Q: What thermal conductivity has been measured for C (Fd-3m, diamond, natural, type I, 293 K)?
A: 9 W/(cm K).

Q: What thermal conductivity has been measured for Zn (at least 99.9% pure, 14 K)?
A: 22.4 W/(cm K).

Q: What thermal conductivity has been measured for Co0.07Fe2.93O4 (annealed, vacancy concentration 8e18 cm-3, 302.36 K)?
A: 0.056 W/(cm K).

Task: give the experimental result for Fe3O4 (magnetite, 453.2 K).
Answer: thermal conductivity 0.0414 W/(cm K)

Q: What thermal conductivity has been measured for Sn (superconducting state, 2 K)?
A: 16 W/(cm K).

Q: What thermal conductivity has been measured for InAs (F-43m, zincblende, 700 K)?
A: 0.11 W/(cm K).

Q: What thermal conductivity has been measured for Ag (highly purified specimen, 300 K)?
A: 4.29 W/(cm K).

Task: give the experimental result for Al2O3 (ceramic, 673 K).
Answer: thermal conductivity 0.13 W/(cm K)